Measured properties

NbN (film, cubic, epitaxial (001) film on MgO, derived from measured stiffnesses, along [100]) | lab-measured | Young's modulus 490 GPa
YBa2Cu3O6.91 | lab-measured | Young's modulus 126.2 GPa
Sn19.3Cu4.7P22I8 (clathrate, 298 K) | lab-measured | Young's modulus 84 GPa
Au (polycrystal, drawn) | lab-measured | Young's modulus 84.7 GPa
Si3N4 (whiskers, along whisker axis) | lab-measured | Young's modulus 379 GPa
NbC | lab-measured | Young's modulus 510 GPa
Ta (473 K) | lab-measured | Young's modulus 179 GPa
SiC (ceramic, β, sintered, 94% dense, 298 K) | lab-measured | Young's modulus 376 GPa
Y3Al5O12 (garnet, laser rod material) | lab-measured | Young's modulus 317 GPa
ZrO2 (ceramic) | lab-measured | Young's modulus 207 GPa
MgAl2O4 (ceramic, spinel, approximately 5% porosity) | lab-measured | Young's modulus 238 GPa
W (annealed, 298 K) | lab-measured | Young's modulus 407 GPa